| composition | density [kg/m³], experimental |
|---|---|
| SrI2 (298 K) | 4549 |
| Pm (α, dhcp, 297 K) | 7264 |
| SnO2 (298 K) | 6850 |
| Sm (α, rhombohedral, 297 K) | 7520 |